Laboratory data

GdPdSb by measurement -> Néel temperature 15.5 K
SmRh4B4 (CeCo4B4 type) by measurement -> Néel temperature 0.87 K
Cr2O3 (bulk, approximate) by measurement -> Néel temperature 307 K
DyBa2Cu3O7 (rare-earth sublattice ordering, independent of oxygen content) by measurement -> Néel temperature 1 K
BaCu2Ge2O7 by measurement -> Néel temperature 8.5 K
LaMnO3 (Pnma, orthorhombic perovskite, approximate; canted antiferromagnet) by measurement -> Néel temperature 140 K
Bi0.8La0.2MnO3 (orthorhombic, weakly ferromagnetic) by measurement -> Néel temperature 80 K
Gd2O3 (Ia-3, cubic anti-bixbyite) by measurement -> Néel temperature 1.6 K
Dy by measurement -> Néel temperature 180 K
RbFeF3 (from ordered moment near transition) by measurement -> Néel temperature 100.53 K
LaCrO3 (orthorhombic perovskite) by measurement -> Néel temperature 282 K
PrBa2Cu3O6.5 (Pr sublattice ordering, approximate oxygen content) by measurement -> Néel temperature 11 K
LiMn1.5Fe0.5O4 (spinel) by measurement -> Néel temperature 34 K
CrS (C2/c) by measurement -> Néel temperature 460 K
Pt2MnGa (L21) by measurement -> Néel temperature 75 K
MnS by measurement -> Néel temperature 140 K
Co3O4 (normal spinel) by measurement -> Néel temperature 30 K
K3Mn2F7 by measurement -> Néel temperature 58 K
DyMnO3 (hexagonal, Mn ordering) by measurement -> Néel temperature 68 K
Tb (approximate; antiferromagnetic only between 220 and 229 K) by measurement -> Néel temperature 229 K
Fe0.55Mg0.45Cl2 by measurement -> Néel temperature 7.5 K
Cs2MnCl4 (I4/mmm, tetragonal) by measurement -> Néel temperature 52 K
Tb (to helical order) by measurement -> Néel temperature 229 K
DyVO4 by measurement -> Néel temperature 3 K
Ho3Ga5O12 (garnet) by measurement -> Néel temperature 0.19 K
CeTe (Fm-3m, rocksalt) by measurement -> Néel temperature 2 K
TbB2C2 by measurement -> Néel temperature 21.7 K
Er (polycrystal) by measurement -> Néel temperature 86.4 K
MnCl2 (R-3m, CdCl2 type, zero field; second antiferromagnetic transition at 1.81 K) by measurement -> Néel temperature 1.96 K
TmCo2Si2 by measurement -> Néel temperature 3 K
NdBa2Cu2NbO8 (powder, Cu sublattice ordering, approximate) by measurement -> Néel temperature 375 K
Cu0.5Ni0.5Fe2O4 (Fd-3m, polycrystal, spinel) by measurement -> Néel temperature 823 K